[measured] Yb (293 K): resistivity = 25 μΩ cm
[measured] Tl (P63/mmc, hcp, at 20-25 C, 298 K): resistivity = 15 μΩ cm
[measured] NbB (orthorhombic): resistivity = 65 μΩ cm
[measured] Pt0.7771Ru0.1765Ir0.0464: resistivity = 44 μΩ cm
[measured] Lu (polycrystal, 78.2 K): resistivity = 16 μΩ cm
[measured] Fe (ingot iron, 99.9 percent purity): resistivity = 11 μΩ cm
[measured] TiC (face-centred cubic): resistivity = 68 μΩ cm
[measured] Cr (electrical conductivity, 1673 K): resistivity = 105 μΩ cm
[measured] Li0.9979Mg0.0021 (295 K): resistivity = 9.8 μΩ cm
[measured] TiC (Fm-3m, NaCl type): resistivity = 45 μΩ cm
[measured] Cu0.140Ni0.860 (15 wt% Cu, 300 K): resistivity = 24 μΩ cm
[measured] ScC: resistivity = 274 μΩ cm